Laboratory data

[experimental] H2O (polycrystal, ice, glacier ice core, 994 m depth, horizontal section, within grains, 261 K): Vickers hardness = 5.4 kgf/mm²
[experimental] Mo: Vickers hardness = 190 kgf/mm²
[experimental] Pt0.959Ir0.041 (film, electrodeposited, 10 g load, cracked above 1 um): Vickers hardness = 212 kgf/mm²
[experimental] Ag0.990Mn0.010 (0.5 wt% Mn): Vickers hardness = 31 kgf/mm²
[experimental] Mo (polycrystal, 10 kg load, unalloyed arc-cast): Vickers hardness = 180 kgf/mm²
[experimental] Al (Fm-3m, fcc, annealed): Vickers hardness = 15 kgf/mm²
[experimental] Cu (fcc, annealed): Vickers hardness = 50 kgf/mm²
[experimental] Lu (polycrystal, approximate, evaluated value, 298 K): Vickers hardness = 85 kgf/mm²
[experimental] PuGa: Vickers hardness = 265 kgf/mm²
[experimental] Fe83B17 (amorphous, metallic glass, 0.05 load): Vickers hardness = 1050 kgf/mm²
[experimental] KBr (Fm-3m, rock-salt): Vickers hardness = 13 kgf/mm²
[experimental] Al2O3 (298 K): Vickers hardness = 1800 kgf/mm²
[experimental] TiSi2: Vickers hardness = 768 kgf/mm²
[experimental] U (Cmcm, polycrystal, alpha, 298 K): Vickers hardness = 250 kgf/mm²
[experimental] Nb (Im-3m, bcc, 300 g load): Vickers hardness = 107 kgf/mm²
[experimental] V (annealed): Vickers hardness = 55 kgf/mm²
[experimental] Al2O3 (ceramic, as-received surface): Vickers hardness = 1150 kgf/mm²
[experimental] W ((110) face, 100 g load, grown on a Pintsch wire): Vickers hardness = 395 kgf/mm²
[experimental] Bi2TeS (P-3m1, ingodite, 25 g load): Vickers hardness = 60 kgf/mm²
[experimental] Ce: Vickers hardness = 22 kgf/mm²
[experimental] Al0.97Fe0.03 (splat-cooled metastable solid solution, microhardness): Vickers hardness = 300 kgf/mm²
[experimental] Fe (soft condition): Vickers hardness = 90 kgf/mm²
[experimental] Pb (commercial purity): Vickers hardness = 4.2 kgf/mm²
[experimental] Pt0.761Ru0.239 (annealed): Vickers hardness = 240 kgf/mm²
[experimental] Mg3Si4O10(OH)2 (talc, 50 g load): Vickers hardness = 47 kgf/mm²
[experimental] MgAl2O4 (873 K): Vickers hardness = 1200 kgf/mm²
[experimental] CrB2 (load 0.05 kgf): Vickers hardness = 2250 kgf/mm²
[experimental] Fe32Ni36Cr14P12B6 (amorphous): Vickers hardness = 750 kgf/mm²
[experimental] WC (hexagonal, prism faces): Vickers hardness = 1300 kgf/mm²
[experimental] Rh (99% purity, 773 K): Vickers hardness = 91 kgf/mm²
[experimental] Fe0.877Si0.123 (6.6 wt% Si, cooled at 10 C/h from 1200 C): Vickers hardness = 280 kgf/mm²
[experimental] Cu0.581Ni0.419 (polycrystal, annealed, typical value): Vickers hardness = 90 kgf/mm²